Reported measurements

formula & method & heat of fusion [kJ/mol] \\
\hline
BiBr3 & experiment & 21.71 \\
CO (solid) & experiment & 0.84 \\
CaCl2 & experiment & 28.53 \\
BaSO4 & experiment & 41 \\